Laboratory data

composition, source, heat capacity [J/(mol K)]
"MgCO3 (magnesite, 298 K)", measured, 76
"Co (hex, 298 K)", measured, 25
Al (298 K), measured, 26
Li2O (298 K), measured, 53
Th (298 K), measured, 27
Nb, measured, 23
"InP (F-43m, zincblende, 300 K)", measured, 45
"SiO2 (low cristobalite, 298 K)", measured, 45
InF3 (298 K), measured, 92
"Na2CO3 (constant value given for range, 288 to 371 K)", measured, 121
"KH2AsO4 (mean over range, 289 to 319 K)", measured, 132
MgH2 (298 K), measured, 35
"C (diamond, 293 K)", measured, 5.7
(NH4)2SO4 (298 K), measured, 187
"Ta (technically pure, 298 K)", measured, 26
"Sc (α, 300 K)", measured, 25
K2CO3 (298 K), measured, 115
B, measured, 11
"Se (γ (hexagonal), 298 K)", measured, 25
Zn(NO3)2(H2O)6, measured, 400
"C (diamond, 300 K)", measured, 5.8
HfO2 (296.34 K), measured, 60
"Fe (average over 0-100 °C, 273 to 373 K)", measured, 26
Ta, measured, 26